Experimental results

YBa2Cu3O7 (film, on RABiTS textured metal substrate) | experimental | superconducting temperature 93 K
Al (fcc) | experimental | superconducting temperature 1.183 K
LaFeAsO0.7 (oxygen-deficient) | experimental | superconducting temperature 28 K
GdBa2Cu3O7 (optimum oxygen content, approximate value) | experimental | superconducting temperature 92 K
Nb3Ge (film, highest-Tc specimen, sputtered or CVD) | experimental | superconducting temperature 21.3 K
Lu2Fe3Si5 (tP40 (Fe3Sc2Si5 type)) | experimental | superconducting temperature 6.1 K
SN (polymeric (SN)x chain) | experimental | superconducting temperature 0.3 K
Bi2Sr2Ca3Cu4O12 (nominal composition) | experimental | superconducting temperature 90 K
Tl2Ba2CuO6 (polycrystal, Tl-2201, approximate) | experimental | superconducting temperature 50 K
BaMo6Se8 (Chevrel) | experimental | superconducting temperature 2.7 K
Tc (hcp, approximate value) | experimental | superconducting temperature 7.8 K
W (bulk) | experimental | superconducting temperature 0.0156 K